Values from experiment

formula	resistivity (experimental) [μΩ cm]
Al (electrical conductivity, commercial purity)	2.82
Au (at 0.90 of melting temperature)	9.9
Cu0.0304Au0.9696 (400 K)	4.45
Ag0.3968Pd0.6032 (350 K)	42.3
Ag (conductivity, 99.98% pure, 293 K)	1.63
Ni0.5Fe0.5	33
As (trigonal, in the basal plane, 298 K)	25.5
TiN (film, PVD film)	128.95
Cu (under normal conditions)	1.712
YBa2Cu3O6.95 (approximate value, optimally doped, along c, 300 K)	5000
Cu0.977Al0.023 (1 wt% Al, 400 K)	5.37
C (graphite, along a, 298 K)	38
Fe0.78B0.12Si0.1 (amorphous)	175
Pb (residual resistivity subtracted, 200 K)	13.9
Cu (250 K)	1.4
Ti0.85Mo0.15 (298 K)	120